As measured, Ca (298 K) is found to have a resistivity of 4.02 μΩ cm.